Laboratory data

composition & method & refractive index \\
\hline
Y3Al5O12 (Ia-3d, garnet) & experiment & 1.8 \\
Al2O3 (at 589 nm, corundum, in the basal plane) & experiment & 1.7686 \\
Y3Al5O12 (Nd-doped, 298 K) & experiment & 1.82 \\
KAl3Si3O10(OH)2 (mica, 293 K) & experiment & 1.58 \\
Al2O3 (at 587.6 nm, sapphire) & experiment & 1.768 \\
CuSO4(H2O)5 (at 589 nm, chalcanthite, triclinic, greatest principal value) & experiment & 1.543 \\
GaN (hexagonal) & experiment & 2.4 \\
SnTe & experiment & 6.5 \\